Silicon(IV) oxide (SiO2) is an insulator with a bandgap of 9.0 eV.

LaRu2Si2 is metallic, so its bandgap is 0 eV.